Reported measurements

By experiment, one obtains for Cu2(OH)3Cl (R-3, at 589 nm, paratacamite, along c) a refractive index of 1.848.
Measurements on Fe3(PO4)2(H2O)8 (at 589 nm, vivianite, greatest principal value) yield a refractive index of 1.627.
By experiment, one obtains for MgSO4(H2O)7 a refractive index of 1.43.
By experiment, one obtains for BaTiO3 (perovskite, ferroelectric, in the basal plane) a refractive index of 2.412.
By experiment, one obtains for Mn(OH)2 (P-3m1, pyrochroite, red light, in the basal plane) a refractive index of 1.723.
By experiment, one obtains for KFe2(PO4)2OH(H2O)2 (at 589 nm, leucophosphite, monoclinic) a refractive index of 1.721.
By experiment, one obtains for SiO2 (at 589 nm, β-cristobalite (low), least principal value) a refractive index of 1.484.
Measurements on Fe2SiO4 (Pnma, at 589 nm, fayalite, natural crystal, about 98 mol% (Fe,Mn)2SiO4, greatest principal value) yield a refractive index of 1.8736.
By experiment, one obtains for NaCl (Fm-3m, at 546.1 nm, rock salt, 291 K) a refractive index of 1.5475.
By experiment, one obtains for GaN (P63mc, wurtzite, away from band edge, 300 K) a refractive index of 2.3.
By experiment, one obtains for Tl3InF6 (at 589 nm, cubic) a refractive index of 1.746.
Measurements on Cr2O3 (R-3c, at 589 nm, trigonal) yield a refractive index of 2.5.